Values from experiment

According to lab measurements, Ir (one particular crystal face) has a work function of 5.67 eV.
According to lab measurements, Rb (Im-3m, A2 (bcc)) has a work function of 2.05 eV.
According to lab measurements, Cu ((100) face) has a work function of 4.73 eV.
In the laboratory, Dy shows a work function of 3.09 eV.
In the laboratory, Ta (polycrystal, Richardson value with fitted prefactor) shows a work function of 4.2 eV.
According to lab measurements, Cu (Fm-3m, fcc) has a work function of 4.51 eV.
In the laboratory, Nb (thermionic, paired with emission constant A) shows a work function of 4.01 eV.
In the laboratory, Nd (dhcp) shows a work function of 3.3 eV.
According to lab measurements, W (approximate value, pure surface) has a work function of 4.55 eV.
In the laboratory, LaB6 ((110) face, effective work function, bulk B/La = 5.74, 1600 K) shows a work function of 2.75 eV.
According to lab measurements, Al ((100) face, fcc) has a work function of 4.2 eV.
In the laboratory, TiO2 (approximate) shows a work function of 4.6 eV.
In the laboratory, Cd (relatively uncertain value) shows a work function of 4.22 eV.
In the laboratory, LaB6 (Pm-3m, simple cubic CsCl structure) shows a work function of 2.74 eV.
In the laboratory, W (thermionic) shows a work function of 4.55 eV.
According to lab measurements, Re (approximate value) has a work function of 5 eV.
In the laboratory, Cr (Im-3m, polycrystal, bcc) shows a work function of 4.68 eV.
In the laboratory, MnB2 (thermionic constant term) shows a work function of 4.14 eV.
In the laboratory, Sc2O3 (effective thermionic work function at T, 1700 K) shows a work function of 4.04 eV.
According to lab measurements, Ti (polycrystal, Richardson plot value, fitted with A) has a work function of 3.9 eV.
In the laboratory, LaB6 (film, average, thermionic cathode coating on carbon) shows a work function of 2.66 eV.
According to lab measurements, Ag ((111) face) has a work function of 4.42 eV.
According to lab measurements, W (Im-3m, (100) face, bcc) has a work function of 4.64 eV.
In the laboratory, Zn shows a work function of 3.95 eV.
In the laboratory, Re ((1011) face) shows a work function of 5.75 eV.
In the laboratory, Ir (Richardson work function) shows a work function of 5.4 eV.
According to lab measurements, Al (clean surface in vacuum) has a work function of 4.25 eV.
In the laboratory, Zn (film, deposited at 77 K, annealed at 373 K) shows a work function of 4.33 eV.
In the laboratory, Cu (average of reported values) shows a work function of 4.45 eV.
In the laboratory, CrSi2 shows a work function of 3.78 eV.
In the laboratory, Rh shows a work function of 5.03 eV.
According to lab measurements, Y (hcp) has a work function of 3.1 eV.